{"formula": "(NH4)2SnBr6 (for Sn-Br)", "source": "lab-measured", "bond length [Å]": 2.622}
{"formula": "Ce(CrO4)2(H2O)2 (O not bound to Ce, for Cr-O)", "source": "lab-measured", "bond length [Å]": 1.583}
{"formula": "TiO2 (P42/mnm, rutile, for Ti-O)", "source": "lab-measured", "bond length [Å]": 1.944}
{"formula": "Cu(NH3)2Br2 (α, for Cu-N)", "source": "lab-measured", "bond length [Å]": 1.93}